YbFeCuO4 (R-3m, (1,1)-type) was studied experimentally, and its unit cell equals a = 3.48 Å.
LaGa2 (P6/mmm, AlB2 type) was studied experimentally, and its unit cell equals a = 4.32 Å, c = 4.4 Å.
As measured, PtGa6 (orthorhombic) is found to have a unit cell of a = 15.95 Å, b = 12.03 Å, c = 8.87 Å.
As measured, Mn (Fm-3m, fcc, 1373 K) is found to have a unit cell of a = 3.87 Å.
As measured, Rb3Sc2F5Si4O10 is found to have a unit cell of a = 9.62 Å, b = 8.25 Å, c = 18.39 Å.
As measured, Cu2Te (P6/mmm) is found to have a unit cell of a = 4.24 Å, c = 7.27 Å.
Sc15C19 (pseudocubic tetragonal) was studied experimentally, and its unit cell equals a = 7.5 Å, c = 15 Å.
Al4C3 (R-3m, D71) was studied experimentally, and its unit cell equals a = 3.34 Å, c = 25 Å.
As measured, HgTe is found to have a unit cell of a = 6.48 Å.
As measured, SmNi0.6Ge1.4 (P6/mmm, AlB2 type) is found to have a unit cell of a = 4.13 Å, c = 4.06 Å.
Ti3In4 (P4/mbm, Ti3In4 type, 298 K) was studied experimentally, and its unit cell equals a = 10.09 Å, c = 3.05 Å.
As measured, Hg2Cl2 (I4/mmm, calomel) is found to have a unit cell of a = 4.45 Å, c = 10.89 Å.
LaC2 (body-centred tetragonal) was studied experimentally, and its unit cell equals a = 3.94 Å, c = 6.57 Å.
K2HfCl6 (Fm-3m, K2PtCl6 type) was studied experimentally, and its unit cell equals a = 10.04 Å.
As measured, (V0.5Cr0.5)3AlC2 (powder, MAX phase) is found to have a unit cell of c = 17.73 Å.
SmNi0.51Ga1.49 (KHg2 type) was studied experimentally, and its unit cell equals a = 7.21 Å, b = 4.41 Å, c = 7.62 Å.
As measured, SrCaB14O20(OH)6(H2O)5 (strontioginorite) is found to have a unit cell of a = 12.85 Å, b = 14.48 Å, c = 12.85 Å.
RbI (Fm-3m, NaCl structure) was studied experimentally, and its unit cell equals a = 7.33 Å.
As measured, VFe2Ge (Fm-3m, MnCu2Al type) is found to have a unit cell of a = 5.77 Å.
As measured, Ca3Co4O9 (powder, b2 of two misfit sublattices) is found to have a unit cell of b = 2.81 Å.
As measured, Tb2(OH)4SO4(H2O)2 (powder) is found to have a unit cell of a = 16.6 Å, b = 3.7 Å, c = 6.23 Å.
As measured, KAlSi3O8 (adularia, natural, 89% Or, 9% Ab) is found to have a unit cell of a = 8.55 Å, b = 12.97 Å, c = 7.21 Å.
As measured, CuHgSBr (orthorhombic, high-temperature, halved b-axis, 358 K) is found to have a unit cell of a = 10.09 Å, b = 9.18 Å, c = 4.14 Å.
Ti3Al5 (P4/mbm) was studied experimentally, and its unit cell equals a = 11.29 Å, c = 4.03 Å.